[measured] SiO2 (stishovite, isothermal): bulk modulus = 314 GPa
[measured] Fe3O4: bulk modulus = 183.4 GPa
[measured] Al2O3 (sapphire): bulk modulus = 255 GPa
[measured] N2 (P63/mmc, β, adiabatic, 50 K): bulk modulus = 1.34 GPa
[measured] Mg3Al2(SiO4)3 (Ia-3d, pyrope, K0' = 4.4): bulk modulus = 171 GPa
[measured] LiH (polycrystal, isothermal, 6Li isotope, Born-Mayer fit, 298 K): bulk modulus = 35.3 GPa
[measured] LiC60 (P63/mmc, powder, hcp dimer (Li@C60)2, endohedral Li, dimerised C60 cages, 298 K): bulk modulus = 10.8 GPa
[measured] Zn (P63/mmc, hcp, self-consistent average of single-crystal elastic constants, 298 K): bulk modulus = 70.9 GPa
[measured] Mo (Im-3m, polycrystal, bcc, 298 K): bulk modulus = 261.2 GPa
[measured] CsI (polycrystal, cubic, 293 K): bulk modulus = 13 GPa
[measured] Fe2SiO4 (Fd-3m, spinel): bulk modulus = 189 GPa
[measured] LaB6 (from elastic constants, 200 K): bulk modulus = 170 GPa
[measured] CuGaTe2 (I-42d, chalcopyrite): bulk modulus = 44 GPa
[measured] NaCl (Fm-3m, NaCl type): bulk modulus = 24.4 GPa
[measured] Pu (298 K): bulk modulus = 54 GPa
[measured] CsCl (Pm-3m, CsCl type, isothermal, 286 K): bulk modulus = 16.79 GPa
[measured] Al (polycrystal, rolled): bulk modulus = 70 GPa
[measured] ZnO (zincite, adiabatic, constant electric field, 298 K): bulk modulus = 142.6 GPa
[measured] Te: bulk modulus = 18.2 GPa
[measured] NaCl: bulk modulus = 24.5 GPa
[measured] Al (298 K): bulk modulus = 69 GPa
[measured] ZrMo2O8 (ε): bulk modulus = 74 GPa
[measured] MgO (adiabatic, isotropic average from single-crystal moduli, 1000 K): bulk modulus = 151.1 GPa
[measured] LiCrO2: bulk modulus = 161 GPa